Values from experiment

Experiment gives Ir (from cubic elastic compliance, 1/s11, along [100]) a Young's modulus of 446 GPa.
Experiments find that Cu0.707Zn0.293 (polycrystal, annealed, water-quenched rod, 298 K) has a Young's modulus of 101 GPa.
Experiment gives Cr2AlC (polycrystal, sintered, density 4.97 g/cm3, parallel to compaction direction) a Young's modulus of 330 GPa.
Experiment gives Fe (commercial purity, ingot iron, 298 K) a Young's modulus of 205 GPa.
Experiment gives C (monolayer, graphene, approximate, in the basal plane) a Young's modulus of 1100 GPa.
Experiment gives C (diamond, probably across crystal planes) a Young's modulus of 1210 GPa.
Experiments find that Te (hexagonal) has a Young's modulus of 41.16 GPa.
Experiments find that Nb (polycrystal, bcc, 99.9 wt%, recrystallized) has a Young's modulus of 99 GPa.
Experiments find that B4C has a Young's modulus of 456 GPa.
Experiments find that Au (fcc) has a Young's modulus of 78.5 GPa.
Experiment gives W (293 K) a Young's modulus of 408 GPa.
Experiments find that GaP (298 K) has a Young's modulus of 102.6 GPa.
Experiment gives Mo (bcc) a Young's modulus of 345.94 GPa.
Experiment gives Al2O3 (corundum) a Young's modulus of 439 GPa.
Experiments find that Si3N4 (ceramic, ceramic of bulk density 3.31 g/cm3) has a Young's modulus of 311 GPa.
Experiment gives B (amorphous) a Young's modulus of 441 GPa.
Experiments find that SiO2 (amorphous, film, thermal wet growth) has a Young's modulus of 57 GPa.
Experiment gives MoSi2 (ceramic) a Young's modulus of 421 GPa.
Experiment gives Si (bulk crystal) a Young's modulus of 169 GPa.
Experiment gives Si3N4 (300 K) a Young's modulus of 304 GPa.
Experiments find that Ni (polycrystal, magnetically saturated at 540 Oe, without internal stresses) has a Young's modulus of 221.5 GPa.
Experiments find that Au (whisker, tensile along whisker axis) has a Young's modulus of 76 GPa.
Experiment gives Ni (polycrystal, 99.9% pure, annealed) a Young's modulus of 207 GPa.
Experiments find that LiYF4 (Tm-doped laser crystal) has a Young's modulus of 85 GPa.